composition	Schottky barrier for electrons (measured) [eV]
SiC (n-type; average where reported values spread, with Ni, 300 K)	1.4
Si (n-type, chemically treated surface, with W)	0.65